{"formula": "Dy2S3 (Pnma, α, lower of two successive transitions)", "source": "experimental", "Néel temperature [K]": 6.4}
{"formula": "Mn3Pt (Pm-3m, cubic)", "source": "experimental", "Néel temperature [K]": 475}
{"formula": "Lu0.75Er0.25", "source": "experimental", "Néel temperature [K]": 27}
{"formula": "CeAl3", "source": "experimental", "Néel temperature [K]": 1.2}
{"formula": "DyFe6Ge6", "source": "experimental", "Néel temperature [K]": 475}
{"formula": "TbCrO3 (Pnma, Tb sublattice)", "source": "experimental", "Néel temperature [K]": 4}
{"formula": "Er (sinusoidal antiferromagnetic order below)", "source": "experimental", "Néel temperature [K]": 85}
{"formula": "CeRh2Si2 (I4/mmm, ThCr2Si2 type)", "source": "experimental", "Néel temperature [K]": 35}
{"formula": "Li0.9Cr0.9Ni0.2O2 (R-3m, α-NaFeO2 type, from susceptibility curve)", "source": "experimental", "Néel temperature [K]": 6}
{"formula": "UCu2Ge2 (I4/mmm, ThCr2Si2 type, transition from ferromagnetic to antiferromagnetic)", "source": "experimental", "Néel temperature [K]": 43}
{"formula": "TbNi2Si2", "source": "experimental", "Néel temperature [K]": 15}
{"formula": "TbRu2Si2", "source": "experimental", "Néel temperature [K]": 55}
{"formula": "Dy (P63/mmc, polycrystal, hcp)", "source": "experimental", "Néel temperature [K]": 179}
{"formula": "Mn0.9Cu0.1 (approximate)", "source": "experimental", "Néel temperature [K]": 410}
{"formula": "NH4MnF4(H2O)2 (C2/c, canted antiferromagnet, weak ferromagnetism)", "source": "experimental", "Néel temperature [K]": 1.8}
{"formula": "GdSbTe (P4/nmm)", "source": "experimental", "Néel temperature [K]": 13}